Laboratory data

Experiment gives Ta (bcc, for Ta, 1261 to 2993 K) an activation energy of diffusion of 424 kJ/mol.
Experiments find that Ag0.935Cd0.065 (for Ag, 773 to 1173 K) has an activation energy of diffusion of 178 kJ/mol.
Experiments find that SiO2 (β quartz, tritium tracer from THO, 5.46E-5 OH/SiO2, for H, along c) has an activation energy of diffusion of 108 kJ/mol.
Experiments find that MgO (for Fe, 1583 to 1963 K) has an activation energy of diffusion of 176 kJ/mol.